- TiF2 (Fm-3m, fluorite): unit cell (measured) a = 5.156 Å
- Fe3Si: unit cell (measured) a = 5.64 Å
- Ta3AlC2 (P63/mmc): unit cell (measured) a = 3.09 Å, c = 19.16 Å
- Nd0.1La0.9Fe12B6 (R-3m, SrNi12B6 type, 298 K): unit cell (measured) a = 9.608 Å, c = 7.596 Å
- Ba4Ti2Mn2O12 (R-3m, 12R): unit cell (measured) a = 5.691 Å, c = 27.919 Å
- Tm3Ni11Ge4 (Sc3Ni11Si4 type): unit cell (measured) a = 8.279 Å, c = 8.69 Å
- Tm2Ru2O7 (Fd-3m, pyrochlore): unit cell (measured) a = 10.096 Å
- KAlSi2O6 (I41/a, leucite): unit cell (measured) c = 13.7 Å
- ThN (Fm-3m, NaCl-type, recommended average, 298 K): unit cell (measured) a = 5.158 Å
- NiFe1.25Al0.75O4 (annealed): unit cell (measured) a = 8.233 Å
- BiVO4 (I41/amd, dreyerite, zircon type): unit cell (measured) a = 7.303 Å
- HoRh1.2Sn3.9 (tetragonal, approximate composition): unit cell (measured) a = 13.747 Å, c = 9.683 Å
- ZnIn2S4 (hexagonal): unit cell (measured) a = 3.85 Å, c = 37.06 Å
- Ru0.4W0.6 (P42/mnm, D8b): unit cell (measured) a = 9.57 Å, c = 4.96 Å
- KAlSi3O8 (sanidine): unit cell (measured) a = 8.564 Å, b = 13.03 Å, c = 7.175 Å
- Co: unit cell (measured) a = 2.51 Å, c = 4.09 Å
- V2Ga5 (P4/mbm, tetragonal): unit cell (measured) a = 8.936 Å, c = 2.683 Å
- LaC2: unit cell (measured) a = 3.939 Å, c = 6.579 Å
- Ba(Cd0.5Os0.5)O3 ((NH4)3FeF6 type): unit cell (measured) a = 8.325 Å
- NaAlO2 (R-3m, α-NaFeO2 type, high-pressure form, synthesised at 110 kbar and 900 C): unit cell (measured) a = 2.868 Å, c = 15.88 Å
- CaSiO3 (wollastonite-1A (triclinic)): unit cell (measured) a = 7.94 Å, b = 7.32 Å, c = 7.07 Å
- Ca2Li2P6O18(H2O)8: unit cell (measured) a = 7.767 Å, b = 10.144 Å, c = 7.225 Å
- Tl2Mo6Te6 (P63/m, Tl2Mo6Se6 type): unit cell (measured) a = 9.428 Å, c = 4.583 Å
- KAl3Si3O10(OH)2 (muscovite): unit cell (measured) c = 20.046 Å
- Pu (β, monoclinic): unit cell (measured) a = 9.284 Å, b = 10.463 Å, c = 7.859 Å
- Gd(Ti0.5Mo0.5)O4 (I41/a, scheelite): unit cell (measured) a = 5.123 Å, c = 11.236 Å
- Al2O3 (sapphire, Ti-doped): unit cell (measured) a = 4.758 Å, c = 12.99 Å
- Ti3Hg (Pm-3n, A15): unit cell (measured) a = 5.187 Å
- (As3S4)(AsF6): unit cell (measured) a = 19.962 Å, b = 5.93 Å, c = 9.441 Å
- Na2S (cF12): unit cell (measured) a = 6.53 Å
- Mg3Cd (hexagonal): unit cell (measured) a = 6.273 Å, c = 5.08 Å
- LaC2 (Fm-3m, cubic, KCN type, 1423 K): unit cell (measured) a = 6.02 Å